Ag0.87Pd0.13 (partial (intrinsic) coefficient in chemical gradient, for Ag, 1198 K) by measurement -> diffusion coefficient 2.59e-10 cm²/s